Experiment gives (SnS)1.2(TiS2)2 (polycrystal) a density of 3.87 g/cm³.